Values from experiment

Measurements on Li2CdSnS4 (orthorhombic) yield a unit cell of a = 7.955 Å, b = 6.968 Å, c = 6.489 Å.

Measurements on Cd4Mo15Se19 (hexagonal) yield a unit cell of a = 10.03 Å, c = 56.89 Å.

By experiment, one obtains for C60 (fcc fullerite, polymerized, quenched from 9.5 GPa, 520 K) a unit cell of a = 13.75 Å.

By experiment, one obtains for BaFeO2.74 (hexagonal) a unit cell of c = 13.9 Å.

By experiment, one obtains for Y0.077W0.123Fe0.800 (I4/mmm, ThMn12 type) a unit cell of a = 8.513 Å, c = 4.78 Å.

By experiment, one obtains for NbN (Fm-3m, B1) a unit cell of a = 4.377 Å.

By experiment, one obtains for B4C (R-3m, rhombohedral) a unit cell of a = 5.62 Å, c = 12.12 Å.

By experiment, one obtains for Sc4C3 (cubic) a unit cell of a = 7.207 Å.

Measurements on NaMnSb (P4/nmm, Cu2Sb type) yield a unit cell of a = 4.478 Å, c = 7.557 Å.

By experiment, one obtains for DyZn (Pm-3m, CsCl type) a unit cell of a = 3.563 Å.

Measurements on Ba(UO2)2(PO4)2(H2O)6 (meta-uranocircite II, monoclinic, synthetic) yield a unit cell of a = 9.855 Å, b = 9.756 Å, c = 16.84 Å.

Measurements on Pb2P2Se6 (monoclinic, cell setting with beta 91.44 deg) yield a unit cell of a = 9.742 Å, b = 7.662 Å, c = 6.898 Å.

By experiment, one obtains for Al2Cu (tetragonal) a unit cell of a = 6.063 Å, c = 4.872 Å.

Measurements on GdCl3 (P63/m, Y(OH)3 type, 298 K) yield a unit cell of a = 7.363 Å, c = 4.105 Å.

By experiment, one obtains for Cu8.1Fe0.3Bi11.5S22 (hodrushite) a unit cell of a = 27.21 Å, b = 3.93 Å, c = 17.58 Å.

By experiment, one obtains for KCoO2 (powder, α) a unit cell of a = 3.797 Å, c = 7.87 Å.